FeCO3 (siderite I, isostructural high-spin to low-spin transition, approximate, 298 K) by measurement -> transition pressure 42 GPa